Measured properties

Experiments find that CaF2 (Fm-3m, fluorite, anion Frenkel pair, for F) has a Frenkel pair formation energy of 2.8 eV.
Experiment gives CaF2 (for F, 913 to 1193 K) a Frenkel pair formation energy of 2.8 eV.
Experiments find that AgBr (formation enthalpy, cation Frenkel pair, for Ag) has a Frenkel pair formation energy of 1.2 eV.
Experiment gives AgBr (for Ag) a Frenkel pair formation energy of 1.2 eV.
Experiment gives Cu (for Cu) a Frenkel pair formation energy of 3.5 eV.
Experiments find that UO2 (derived from excess heat capacity, for O) has a Frenkel pair formation energy of 3.3 eV.
Experiments find that AgCl (Fm-3m, rocksalt, enthalpy, cation Frenkel pair, for Ag) has a Frenkel pair formation energy of 1.4 eV.
Experiment gives AgBr (Fm-3m, rocksalt, defect interactions neglected, for Ag) a Frenkel pair formation energy of 1.1 eV.